Experiment gives Li2MoO4 (ceramic, at microwave frequency, sintered at 540 C) a static permittivity of 5.5. Experiments find that BiFeO3 (combustion-synthesised material) has a static permittivity of 46.